{"formula": "NaF (Fm-3m, NaCl structure, at 1.6 kHz, 298 K)", "source": "lab-measured", "static permittivity": 4.88}
{"formula": "Al2O3 (ceramic, 96% alumina ceramic)", "source": "lab-measured", "static permittivity": 9.4}